Measurements on VOCl (Pmmn, TiOCl type, recommended value) yield a formation enthalpy of -149 kcal/mol. Measurements on KHg yield a formation enthalpy of -11 kcal/mol. By experiment, one obtains for CaAl2Si2O8 (anorthite, 298 K) a formation enthalpy of -1009.2 kcal/mol. By experiment, one obtains for Cu3N (298 K) a formation enthalpy of 17.8 kcal/mol. Measurements on Mg(NO3)2 (298 K) yield a formation enthalpy of -188.7 kcal/mol. Measurements on MnCO3 (precipitated, 298 K) yield a formation enthalpy of -211.1 kcal/mol. Measurements on PbO2 (β, rutile, 298 K) yield a formation enthalpy of -66.12 kcal/mol. Measurements on FeBr3 yield a formation enthalpy of -62.8 kcal/mol. Measurements on P (amorphous, red, amorphous, relative to white P, 298 K) yield a formation enthalpy of -1.8 kcal/mol. By experiment, one obtains for NaHS(H2O)2 a formation enthalpy of -199.8 kcal/mol. Measurements on (NH4)2CrO4 (298 K) yield a formation enthalpy of -276.9 kcal/mol. Measurements on Na2CrO4(H2O)4 (298 K) yield a formation enthalpy of -601.3 kcal/mol. By experiment, one obtains for PbO (red, tetragonal, 298 K) a formation enthalpy of -52.4 kcal/mol. Measurements on (NH4)2SO4 (298 K) yield a formation enthalpy of -283 kcal/mol. Measurements on FeTe0.9 (β, 298 K) yield a formation enthalpy of -5.55 kcal/mol. By experiment, one obtains for CdI2 (298 K) a formation enthalpy of -48 kcal/mol. Measurements on Na2SnO3 (298 K) yield a formation enthalpy of -276 kcal/mol. Measurements on Cu2O (Pn-3m, cuprite) yield a formation enthalpy of -43 kcal/mol. Measurements on KOH yield a formation enthalpy of -101.6 kcal/mol. Measurements on HIO3 (derived from heat of reaction with aqueous N2H4, 298 K) yield a formation enthalpy of -55.4 kcal/mol. By experiment, one obtains for ZnO (fused) a formation enthalpy of -84 kcal/mol. By experiment, one obtains for Fe2O3 (291 K) a formation enthalpy of -198.5 kcal/mol. By experiment, one obtains for CaS a formation enthalpy of -115.3 kcal/mol. By experiment, one obtains for BaMnO4 a formation enthalpy of -282 kcal/mol.